Measured properties

[measured] Be (P63/mmc, hcp, 273 to 373 K): thermal conductivity = 1.675 W/(cm K)
[measured] Al2O3 (R-3c, ceramic, corundum, 99.9% pure, 1-6 um grains, 373 K): thermal conductivity = 0.27 W/(cm K)
[measured] Si (lattice part, 300 K): thermal conductivity = 1.412 W/(cm K)
[measured] Y3Al5O12 (garnet, doped with about 1 at.% Nd, 200 K): thermal conductivity = 0.21 W/(cm K)
[measured] PbS (rock salt, 300 K): thermal conductivity = 0.02 W/(cm K)
[measured] Co (20 K): thermal conductivity = 2.3 W/(cm K)
[measured] Zn (600 K): thermal conductivity = 1.05 W/(cm K)
[measured] SnO2 (ceramic, 98 wt% SnO2, bulk density 6.62 g/cm3, 420 K): thermal conductivity = 0.216 W/(cm K)
[measured] ZrH1.5 (60 at.% H; data scatter, 598.2 K): thermal conductivity = 0.24 W/(cm K)
[measured] Cr7C3 (298 to 898 K): thermal conductivity = 0.236 W/(cm K)
[measured] Ge (lattice part, 298 K): thermal conductivity = 0.64 W/(cm K)
[measured] InSb: thermal conductivity = 0.15 W/(cm K)
[measured] Zn (400 K): thermal conductivity = 1.16 W/(cm K)
[measured] Tl (273 K): thermal conductivity = 0.506 W/(cm K)
[measured] W (3000 K): thermal conductivity = 0.9 W/(cm K)
[measured] Mn27Si47 (along c, 298 K): thermal conductivity = 0.03 W/(cm K)
[measured] U (373 K): thermal conductivity = 0.25 W/(cm K)
[measured] Ni (at 273 or 293 K): thermal conductivity = 0.9 W/(cm K)
[measured] Ge (high-purity, 1000 K): thermal conductivity = 0.174 W/(cm K)
[measured] Mg (70 K): thermal conductivity = 2.23 W/(cm K)
[measured] UN (94.5% dense sample, corrected to theoretical density, 873.2 K): thermal conductivity = 0.174 W/(cm K)
[measured] Au (973 K): thermal conductivity = 2.78 W/(cm K)
[measured] Cu (polycrystal, mean over temperature range, electrolytic tough pitch commercial copper, as received, 77 to 300 K): thermal conductivity = 4.1 W/(cm K)
[measured] Si3N4 (amorphous, film, PECVD, 500 nm thick): thermal conductivity = 0.045 W/(cm K)